Task: give the experimental result for SiO2 (1s, C 1s set at 284.9 eV, for O).
Answer: core-level binding energy 532.9 eV

Task: give the experimental result for LiNi0.78Co0.1Mn0.1Cr0.02O2 (2p3/2, fitted Mn4+ component, C 1s = 284.6 eV, for Mn).
Answer: core-level binding energy 642.5 eV

Task: give the experimental result for SnS (Sn 3d5/2, for Sn).
Answer: core-level binding energy 485.6 eV

Q: What core-level binding energy has been measured for ZnCO3 (Zn 2p3/2, for Zn)?
A: 1022.5 eV.

Q: What core-level binding energy has been measured for Bi2WO6 (powder, 4f5/2, C 1s at 284.8 eV, for Bi)?
A: 164.5 eV.

Task: give the experimental result for PdCl2 (3d5/2, for Pd, 173 K).
Answer: core-level binding energy 338.3 eV

Q: What core-level binding energy has been measured for Mo (N3 edge (4p3/2), for Mo)?
A: 35.5 eV.

Q: What core-level binding energy has been measured for KAu(CN)2 (4f7/2, for Au)?
A: 86.2 eV.

Q: What core-level binding energy has been measured for SnO2 (4d, for Sn)?
A: 25 eV.

Task: give the experimental result for Ba0.9Sr0.1Mn0.7Cu0.3O3 (Mn 2p3/2, deconvoluted Mn(III) component, nominal composition, for Mn).
Answer: core-level binding energy 641.2 eV

Q: What core-level binding energy has been measured for V (L1 (2s), for V)?
A: 628 eV.

Task: give the experimental result for Sb (3d5/2, for Sb).
Answer: core-level binding energy 528.1 eV

Q: What core-level binding energy has been measured for ZrCr2H3.8 (2p3/2, relative to Fermi level, for Cr)?
A: 574.3 eV.

Q: What core-level binding energy has been measured for CuO (powder, Cu 2p1/2, CuO component in Cu2O/CuO mixture, for Cu)?
A: 953.8 eV.

Q: What core-level binding energy has been measured for Pd (film, 3d5/2, bulk component, Cu overlayer, mean over anneals, for Pd)?
A: 335.63 eV.

Q: What core-level binding energy has been measured for USbO5 (3d3/2, for Sb)?
A: 540.2 eV.